Measured properties

- CeO2 (attributed, from defect recovery after ion irradiation, for O): interstitial migration energy (experimental) 1 eV
- Si (for P, 573 to 1173 K): interstitial migration energy (experimental) 0.34 eV
- Ge (for Cu): interstitial migration energy (experimental) 0.33 eV
- Ni (recovery stage I_E, approximate value, for Ni): interstitial migration energy (experimental) 0.14 eV
- PbF2 (β, for F): interstitial migration energy (experimental) 0.5 eV
- KCl (Fm-3m, NaCl type, neutral Cl interstitial, for Cl): interstitial migration energy (experimental) 0.1 eV
- Ni (for H): interstitial migration energy (experimental) 0.4 eV
- Ge (doubly positive In interstitial, irradiated In-doped, in dark, from model assignment of annealing stage III, for In, 220 to 270 K): interstitial migration energy (experimental) 0.69 eV
- Fe (from defect-cluster growth kinetics under electron irradiation, for Fe): interstitial migration energy (experimental) 0.3 eV